Experiment gives La2CuO4 (approximate value, for Cu) an ordered moment of 0.5 μB.

Experiment gives Cr2As (P4/nmm, Cu2Sb type, site M(II), for Cr) an ordered moment of 1.34 μB.

Experiments find that Y2Fe14BN0.317 (P42/mnm, 8j2 site, for Fe, 300 K) has an ordered moment of 2.72 μB.

Experiment gives MnSb (P63/mmc, powder, NiAs type, magnetic form factor extrapolated to zero scattering vector, for Mn, 293 K) an ordered moment of 3.3 μB.

Experiments find that MnSe2 (pyrite, for Mn) has an ordered moment of 5 μB.

Experiments find that Ni (fcc, for Ni, 0 K) has an ordered moment of 0.6 μB.

Experiments find that Mn0.80Pd1.20 (P4/mmm, CuAuI type, for Mn, 298 K) has an ordered moment of 4.2 μB.

Experiments find that Pr0.9Ca0.1MnO3 (for Mn, 5 K) has an ordered moment of 3.35 μB.

Experiment gives Rb3Mn2Cl7 (I4/mmm, Sr3Ti2O7 type, grown from the melt, for Mn, along c) an ordered moment of 4.2 μB.

Experiment gives CoPt (P4/mmm, CuAuI type, ordered, for Co) an ordered moment of 1.6 μB.

Experiments find that CeInAg2 (Fm-3m, L21 type (Heusler), for Ce, 2.2 K) has an ordered moment of 0.97 μB.

Experiments find that YbSi (for Yb) has an ordered moment of 0.2 μB.

Experiments find that CoBr2 (P-3m1, for Co, 4.2 K) has an ordered moment of 2.86 μB.

Experiment gives HoFe3(BO3)4 (for Ho) an ordered moment of 5.1 μB.

Experiment gives Eu (Im-3m, helical structure, for Eu, 4.2 K) an ordered moment of 5.9 μB.

Experiments find that LiFeO2 (I41/amd, tetragonal, for Fe, 77 K) has an ordered moment of 4.5 μB.